Experiment gives KAlSi3O8 (powder, microcline, cold-pressed powder, 10 kHz, K-exchanged, ionic mechanism favoured but not proven, 673 to 1173 K) an activation energy of ionic conduction of 77 kJ/mol.
Experiments find that NaCl (extrinsic, for Na, 643 to 833 K) has an activation energy of ionic conduction of 74 kJ/mol.
Experiments find that La10Si6O27 (ceramic, in air, for O, 673 to 773 K) has an activation energy of ionic conduction of 88 kJ/mol.
Experiment gives TlAl11O17 (P63/mmc, beta alumina, from Arrhenius fit of conductivity times T, for Tl, 253 to 1073 K) an activation energy of ionic conduction of 34.3 kJ/mol.
Experiment gives La10Si6O27 (P63/m, apatite, for O) an activation energy of ionic conduction of 73.8 kJ/mol.
Experiment gives Ce0.9Sr0.1O1.9 (10 mol% SrO doped, for O) an activation energy of ionic conduction of 77 kJ/mol.
Experiments find that Li9P3S9O3 (Li10GeP2S12 type, for Li) has an activation energy of ionic conduction of 30 kJ/mol.
Experiments find that Na4.1Sm0.5P0.4Si2.6O9 (ceramic, Na5YSi4O12 type (N5), grain contribution, glass-ceramic crystallized at 900 C, nominal composition, for Na, 298 to 623 K) has an activation energy of ionic conduction of 16.6 kJ/mol.
Experiments find that NaAlSi3O8 (powder, high albite, cold-pressed powder, 10 kHz, prepared at 800 C and 1 kb H2O, ionic mechanism favoured but not proven, 673 to 1173 K) has an activation energy of ionic conduction of 70 kJ/mol.
Experiments find that Rb4Cu16I7Cl13 (for Cu) has an activation energy of ionic conduction of 7 kJ/mol.
Experiments find that NaCl (intrinsic) has an activation energy of ionic conduction of 169 kJ/mol.
Experiment gives Li10GeP2S11.7O0.3 (LGPS type, for Li) an activation energy of ionic conduction of 14.5 kJ/mol.
Experiment gives Li3.5Si0.5P0.5O4 (film, PLD film on Si, for Li) an activation energy of ionic conduction of 52 kJ/mol.
Experiments find that Li1.5Al0.5Ti1.5(PO4)3 (ceramic, NASICON type, bulk (grain) component, for Li) has an activation energy of ionic conduction of 29 kJ/mol.
Experiments find that Na0.8Fe0.8Ti0.2O2 (ceramic, O3, for Na) has an activation energy of ionic conduction of 33 kJ/mol.
Experiments find that NaBr (intrinsic, for Na) has an activation energy of ionic conduction of 168 kJ/mol.
Experiment gives AgAl11O17 (P63/mmc, beta alumina, from Arrhenius fit of conductivity times T, for Ag, 298 to 1073 K) an activation energy of ionic conduction of 16.6 kJ/mol.
Experiment gives Li10Ge0.5Si0.5P2S12 (Li10GeP2S12 type, for Li) an activation energy of ionic conduction of 26 kJ/mol.
Experiment gives KAl11O17 (P63/mmc, beta alumina, from Arrhenius fit of conductivity times T, for K, 203 to 1093 K) an activation energy of ionic conduction of 28.4 kJ/mol.
Experiments find that Li2.25C0.75B0.25O3 (polycrystal, for Li) has an activation energy of ionic conduction of 56 kJ/mol.
Experiments find that Na0.6Cr0.6Ti0.4O2 (ceramic, P2, for Na) has an activation energy of ionic conduction of 23 kJ/mol.
Experiment gives NaAlSi3O8 (powder, high albite, cold-pressed powder, 10 kHz, prepared at 600 C and 1 kb H2O, ionic mechanism favoured but not proven, 673 to 1173 K) an activation energy of ionic conduction of 70 kJ/mol.
Experiment gives LiSbO3 (film, (011)-oriented sol-gel film, high-temperature region, anomalously low, for Li, 793 to 853 K) an activation energy of ionic conduction of 10.9 kJ/mol.
Experiments find that NaCl (extrinsic) has an activation energy of ionic conduction of 82 kJ/mol.